Values from experiment

- YCa4O(BO3)3 (component 22, approximate, along b, 298 K): static permittivity (measured) 12
- TlBr: static permittivity (measured) 31
- GaAs (at 140 GHz, semi-insulating, 7.8e7 ohm cm): static permittivity (measured) 13
- Al2O3 (ceramic, 99% pure, at 1 MHz, 298 K): static permittivity (measured) 9.2
- PbZr0.45Ti0.55O3 (film, epitaxial film on MgO): static permittivity (measured) 400
- Pb0.72La0.28Ti0.93O3 (film, 1 kHz-1 MHz, low field): static permittivity (measured) 2000
- BaSO4 (barite, static (infinite wavelength), along a): static permittivity (measured) 7
- ZnS (P63mc, wurtzite, clamped, high frequency, in the basal plane): static permittivity (measured) 8.7
- BaTiO3 (unclamped (constant stress), along c, 298 K): static permittivity (measured) 135
- SrTiO3 (film, perovskite, ALD film about 11 nm thick, Ru electrodes, approximate value): static permittivity (measured) 118
- La2Be2O5 (monoclinic, K33, maximum, axis tilted 1.55 deg from c, along c): static permittivity (measured) 39
- AgCl: static permittivity (measured) 9.5
- Sr3NiTa2O9 (ceramic, at 7 GHz): static permittivity (measured) 23
- Rb6Sb4(SO4)3F12 (perpendicular to c, along a): static permittivity (measured) 8.7
- SrDy0.5Nb0.5O3 (ceramic, microwave frequency): static permittivity (measured) 33
- ZrO2 (monoclinic): static permittivity (measured) 25